When ZnO is measured, the shear modulus is 44.2 GPa.
Researchers measured Pb and found that its shear modulus is 5.48 GPa.
When FeAl2O4 (Fd-3m, hercynite, spinel, 298 K) is measured, the shear modulus is 84.5 GPa.
When Au (cubic, 298 K) is measured, the shear modulus is 26.68 GPa.
When Tm2O3 (Ia-3, polycrystal, Mn2O3 type, 96% dense, 293 K) is measured, the shear modulus is 62.91 GPa.
Researchers measured MgAl2O4 (Fd-3m, spinel) and found that its shear modulus is 116.1 GPa.
Researchers measured In and found that its shear modulus is 7.3 GPa.
When Mg (cast) is measured, the shear modulus is 16.77 GPa.
Researchers measured U (polycrystal, β-treated, 298 K) and found that its shear modulus is 83.4 GPa.
When Al (maximum over crystal directions, 298 K) is measured, the shear modulus is 28.4 GPa.
When Mg2Si (Fm-3m, Voigt average from measured stiffnesses) is measured, the shear modulus is 47.6 GPa.
When C (diamond) is measured, the shear modulus is 540 GPa.